composition & method & density [g/cm³] \\
\hline
LiPr(SO4)2 (P21/c, monoclinic) & experiment & 3.66 \\
Pb0.92La0.08Zr0.65Ti0.35O3 (ceramic) & experiment & 7.8 \\
NaPF6(H2O) & experiment & 2.4 \\
NaAlSiO4 (nepheline (hexagonal)) & experiment & 2.61 \\
Al2O3 (γ (defect spinel)) & experiment & 3.65 \\
TiO2 (rutile, approximate, natural mineral) & experiment & 4.2 \\
K6Si2Te6 (monoclinic, calculated from X-ray cell) & experiment & 3.37 \\
(ZrO2)0.97(Y2O3)0.01(Nd2O3)0.02 (ceramic, tetragonal, coated starting powder) & experiment & 6.03 \\
KrF2 (tetragonal, 298 K) & experiment & 3.24 \\
CsCdNdTe3 (orthorhombic, calculated from X-ray cell) & experiment & 5.596 \\
Ca2Mn(AsO4)2(H2O)2 (P21/c, brandtite, calculated from X-ray cell) & experiment & 3.7 \\
P (violet) & experiment & 2.34 \\
CuGe2P3 & experiment & 4.318 \\
Mg2NiH4 & experiment & 2.685 \\
Pb3(UO2)5(PO4)4(OH)4(H2O)10 (dewindtite) & experiment & 5.03 \\
CsI (Na-doped scintillator) & experiment & 4.51 \\
ZnS (α, hexagonal) & experiment & 3.98 \\
Sb (listed as specific gravity) & experiment & 6.68 \\
MoTe2 (hexagonal, 298 K) & experiment & 7.7 \\
Ag2HgGeS4 (orthorhombic, calculated from X-ray cell) & experiment & 5.629 \\
Sn & experiment & 7.31 \\
Cs2ZrCl6 (Fm-3m, cubic) & experiment & 3.33 \\
Na4MgV10O28(H2O)24 (P-1, huemulite, calculated from unit cell) & experiment & 2.4 \\
Na3.12Eu2.88AlP4 (hexagonal, 200 K) & experiment & 4 \\